Table 7. Band gap of some solids
Material	$E_g$ (eV)
KFeS2	0.35
(K3I)SmB12(GaS4)3	2.35